Reported measurements

- Si (Fd-3m, diamond, 300 K): zone-centre TO phonon (measured) 508 cm⁻¹
- ZnO (P63mc, wurtzite, E1): zone-centre TO phonon (measured) 409.1 cm⁻¹
- Zn0.97Mn0.03S (F-43m, zincblende, 300 K): zone-centre TO phonon (measured) 271.5 cm⁻¹
- Si: zone-centre TO phonon (measured) 524 cm⁻¹
- GaSb (zincblende): zone-centre TO phonon (measured) 231 cm⁻¹
- KBr (Fm-3m, NaCl structure, 90 K): zone-centre TO phonon (measured) 120 cm⁻¹
- Ca0.30Sr0.70F2 (Fm-3m, fluorite): zone-centre TO phonon (measured) 231 cm⁻¹
- ZnTe: zone-centre TO phonon (measured) 179 cm⁻¹
- NaF: zone-centre TO phonon (measured) 247 cm⁻¹
- In0.3Ga0.7As (GaAs-like mode, x approximately 0.3): zone-centre TO phonon (measured) 262 cm⁻¹
- SiC (F-43m, film, 3C, layer on 6H-SiC substrate): zone-centre TO phonon (measured) 796.5 cm⁻¹
- ZnO (P63mc, wurtzite, E1): zone-centre TO phonon (measured) 413 cm⁻¹
- NaI: zone-centre TO phonon (measured) 117 cm⁻¹
- Cd0.6Zn0.4Te (CdTe-like mode, 300 K): zone-centre TO phonon (measured) 152.2 cm⁻¹
- C (Fd-3m, diamond, zone-centre optical mode, TO and LO degenerate): zone-centre TO phonon (measured) 1310 cm⁻¹
- NaCl (reststrahlen frequency): zone-centre TO phonon (measured) 161 cm⁻¹
- GaAs (intrinsic): zone-centre TO phonon (measured) 268.7 cm⁻¹
- C (Fd-3m, diamond, triply degenerate zone-centre optical mode, 298 K): zone-centre TO phonon (measured) 1332 cm⁻¹